NiF2 (298 K) was studied experimentally, and its formation enthalpy equals -157 kcal/mol. ZnF2 (P42/mnm, rutile) was studied experimentally, and its formation enthalpy equals -176 kcal/mol. Au2P3 (298 K) was studied experimentally, and its formation enthalpy equals -23 kcal/mol. As measured, GaP (F-43m, sphalerite, from cell with black phosphorus, 298 K) is found to have a formation enthalpy of -25 kcal/mol. UO2Cl2(H2O) (298 K) was studied experimentally, and its formation enthalpy equals -381 kcal/mol. As measured, MnBi (NiAs type, 298 K) is found to have a formation enthalpy of -4.7 kcal/mol. As measured, BeSO4 (298 K) is found to have a formation enthalpy of -284 kcal/mol. As measured, Ca(OH)2 (portlandite, 298 K) is found to have a formation enthalpy of -236 kcal/mol. As measured, ThO2 (298 K) is found to have a formation enthalpy of -293 kcal/mol. CaSO4 (298 K) was studied experimentally, and its formation enthalpy equals -338 kcal/mol. (NH4)2HPO4 (298 K) was studied experimentally, and its formation enthalpy equals -376 kcal/mol. As measured, CsSc(SO4)2 (P321, trigonal, anhydrous alum type, 298 K) is found to have a formation enthalpy of -619 kcal/mol. As measured, Fe(OH)2 (298 K) is found to have a formation enthalpy of -137 kcal/mol. As measured, HgS (black, 298 K) is found to have a formation enthalpy of -11 kcal/mol. N2H4H2SO4 (298 K) was studied experimentally, and its formation enthalpy equals -232 kcal/mol. InCl (298 K) was studied experimentally, and its formation enthalpy equals -45 kcal/mol. As measured, ZnO (powder, inactive, BET 0.5 m2/g, 298 K) is found to have a formation enthalpy of -83 kcal/mol. AgBr was studied experimentally, and its formation enthalpy equals -23 kcal/mol. As measured, Ag2MoO4 is found to have a formation enthalpy of -200 kcal/mol. As measured, SiO2 (P42/mnm, stishovite) is found to have a formation enthalpy of -206 kcal/mol. H2SiO3 (298 K) was studied experimentally, and its formation enthalpy equals -271 kcal/mol. As measured, MnMoO4 (298 K) is found to have a formation enthalpy of -285 kcal/mol. As measured, ThCl4 is found to have a formation enthalpy of -300 kcal/mol. As measured, CsClO3 (298 K) is found to have a formation enthalpy of -98 kcal/mol.